Reported measurements

## Se (atomisation enthalpy at 298 K from standard-state element, 298 K)
Lab-measured results
cohesive energy: 227 kJ/mol

## Cs (standard sublimation enthalpy)
Lab-measured results
cohesive energy: 79 kJ/mol

## Ir (Fm-3m, fcc, sublimation enthalpy at 298 K, 298 K)
Lab-measured results
cohesive energy: 665 kJ/mol

## Ga (heat of atomization)
Lab-measured results
cohesive energy: 277 kJ/mol

## Cu (enthalpy of atomization at 298.15 K, 298.15 K)
Lab-measured results
cohesive energy: 338 kJ/mol

## Ce (standard enthalpy of atomisation from the element's standard state, not 0 K energy)
Lab-measured results
cohesive energy: 423 kJ/mol

## Mg (sublimation enthalpy)
Lab-measured results
cohesive energy: 148 kJ/mol

## W (atomization enthalpy at 298 K, not 0 K, 298 K)
Lab-measured results
cohesive energy: 851 kJ/mol

## Be (enthalpy of atomization from standard state, 298 K)
Lab-measured results
cohesive energy: 324 kJ/mol

## Ag (Fm-3m, fcc)
Lab-measured results
cohesive energy: 285 kJ/mol

## Li (standard enthalpy of atomization)
Lab-measured results
cohesive energy: 160 kJ/mol

## P (standard enthalpy of atomization, not 0 K, 298 K)
Lab-measured results
cohesive energy: 332 kJ/mol